Measured properties

- Ge (diamond structure): Debye temperature (experimental) 375 K
- Sr: Debye temperature (experimental) 148 K
- Zn (from low-temperature heat capacity, calorimetric): Debye temperature (experimental) 327 K
- RbBr (low-temperature T^3 limit, calorimetric): Debye temperature (experimental) 131 K